Measured properties

## Mg2Ni (incongruent, peritectic)
Experimental results
melting point: 1033 K